Some typical values of the energy gap are 0 eV for IrSi₃Th and 8.7 eV for Mg₃Al₂Si₃O₁₂.